- Eu2SiO4 (P21/c, α, monoclinic P21/c, average over 8-coordinate Eu1 site, for Eu-O): bond length (measured) 2.62 Å
- RhSb2 (CoSb2 type, shorter of alternating metal-metal distances in chains, for Rh-Rh): bond length (measured) 3.04 Å
- LiI (Fm-3m, NaCl type, for Li-I): bond length (measured) 3.02 Å
- RbCl (Fm-3m, NaCl type, for Rb-Cl): bond length (measured) 3.27 Å
- Ir3Si (for Ir-Si): bond length (measured) 2.4 Å
- Li0.02K0.588Na0.392NbO3 (Amm2, ceramic, orthorhombic perovskite, shortest of three Nb-O distances; 0.5 wt% ZnO added, for Nb-O): bond length (measured) 1.811 Å
- UCo2Si2 (I4/mmm, ThCr2Si2 type, for U-Co): bond length (measured) 3.1 Å
- Lu3Ga5O12 (Ia-3d, garnet, shorter of two Lu-O distances, for Lu-O): bond length (measured) 2.3025 Å
- H2O (ice I, average hydrogen-bond length, for O-O, 110 K): bond length (measured) 2.75 Å
- Ag2CO3 (mean Ag-O distance, for Ag-O): bond length (measured) 2.3 Å
- LaOCuS (P4/nmm, for La-O): bond length (measured) 2.367 Å
- Zn (hP2, for Zn-Zn, 298 K): bond length (measured) 2.664 Å
- Ca3Al2Si3O12 (mean over SiO4 tetrahedra, for Si-O): bond length (measured) 1.649 Å
- BaPb3 (R-3m, Mg3In type, for Ba-Pb): bond length (measured) 3.616 Å
- CuCl2(H2O)2 (for Cu-O, 298 K): bond length (measured) 1.925 Å
- LaMnO3 (Pnma, longest of three in distorted octahedron, for Mn-O): bond length (measured) 2.1446 Å